{"formula": "LiNbO3 (ferroelectric, 3m, r51 = r42, clamped)", "source": "measured", "Pockels coefficient [pm/V]": 28}
{"formula": "GaAs (at 10600 nm, r41, high frequency (clamped))", "source": "measured", "Pockels coefficient [pm/V]": 1.5}
{"formula": "Pb0.88La0.12(Zr0.40Ti0.60)0.97O3 (ceramic, linear coefficient r_c)", "source": "measured", "Pockels coefficient [pm/V]": 120}
{"formula": "LiNbO3 (at 633 nm, r113 (r13), 298 K)", "source": "measured", "Pockels coefficient [pm/V]": 11}
{"formula": "NH4H2PO4 (at 633 nm, r63)", "source": "measured", "Pockels coefficient [pm/V]": 7.8}
{"formula": "CuCl (at 3390 nm, cubic -43m, r41, clamped (high frequency))", "source": "measured", "Pockels coefficient [pm/V]": 2.2}
{"formula": "LiNbO3 (at 633 nm, r22, high frequency (radio frequency or higher))", "source": "measured", "Pockels coefficient [pm/V]": 3.4}
{"formula": "PbTiO3 (at 633 nm, tetragonal, r13, high frequency (clamped))", "source": "measured", "Pockels coefficient [pm/V]": 13.8}